As measured, SrTiO3 (at 589 nm) is found to have a refractive index of 2.409.